[experimental] BaSe (to metallic state): transition pressure = 61 GPa
[experimental] RbBr: transition pressure = 0.4511 GPa